Measured properties

When Rh (1348 K) is measured, the Vickers hardness is 47 kgf/mm².
Researchers measured Cu12Sb4S13 (tetrahedrite) and found that its Vickers hardness is 351 kgf/mm².
Researchers measured HfC (cubic) and found that its Vickers hardness is 2700 kgf/mm².
Researchers measured Ni (fcc, annealed) and found that its Vickers hardness is 64 kgf/mm².
When Au (298 K) is measured, the Vickers hardness is 22 kgf/mm².
Researchers measured Mo0.961Hf0.039 (411 K) and found that its Vickers hardness is 266 kgf/mm².
Researchers measured Ta (polycrystal, arc-melted, as cast, 673 K) and found that its Vickers hardness is 82 kgf/mm².
When Mo0.812W0.188 (77 K) is measured, the Vickers hardness is 462 kgf/mm².
When TiO (1073 K) is measured, the Vickers hardness is 650 kgf/mm².
When Si3N4 (ceramic, commercial dense grade N400) is measured, the Vickers hardness is 1350 kgf/mm².
Researchers measured ZrRh3 (annealed 7 h at 1000 C, 74.85 at% Rh, 298 K) and found that its Vickers hardness is 225 kgf/mm².
When FeCrNiMnCo is measured, the Vickers hardness is 145 kgf/mm².
Researchers measured Rh (293 K) and found that its Vickers hardness is 127 kgf/mm².
When Si3N4 (293 K) is measured, the Vickers hardness is 3100 kgf/mm².
Researchers measured Pt (Fm-3m, fcc, annealed) and found that its Vickers hardness is 41 kgf/mm².
When ZrC (Fm-3m, NaCl type) is measured, the Vickers hardness is 2700 kgf/mm².
When ZrC (100 g load, 298 K) is measured, the Vickers hardness is 2600 kgf/mm².
When Pt0.978Ta0.022 (2 wt% solute, solution-treated and water-quenched) is measured, the Vickers hardness is 125 kgf/mm².
Researchers measured Rh (Fm-3m, film, fcc, as electroplated) and found that its Vickers hardness is 800 kgf/mm².
Researchers measured Ta2O5 (film, about 1 um sputtered coating on stainless steel) and found that its Vickers hardness is 846.4 kgf/mm².
When Pt0.968Sn0.032 (2 wt% solute, solution-treated and water-quenched) is measured, the Vickers hardness is 123 kgf/mm².
Researchers measured Si3N4 (P31c, (110) face, α, HV 0.300) and found that its Vickers hardness is 2250 kgf/mm².
When Mo0.25V0.25Ti1.5Zr0.5Nb (bcc) is measured, the Vickers hardness is 349.9 kgf/mm².
Researchers measured NaCl (rock salt) and found that its Vickers hardness is 14 kgf/mm².